| Compound | Band gap (eV) |
|---|---|
| Tl6SI4 | 2.04 |
| Zr3Tl | 0 |
| TlFeTe2 | 0.42 |
| Tl2Ge2S5 | 2.6 |